formula & method & unit cell \\
\hline
Ag3Hg4 (D8_1-3) & experiment & a = 10.02 Å \\